Values from experiment

composition, source, ferroelectric Curie temperature [°C]
"K0.5Na0.5NbO3 (ceramic, perovskite, textured, F001 93%)", measured, 405
"LiTaO3 (R3c, trigonal)", measured, 607
"Na0.5K0.5NbO3 (ceramic, hot pressed, ~99% dense)", measured, 420
"BaTiO3 (tetragonal, tetragonal to cubic transition, approximate)", measured, 132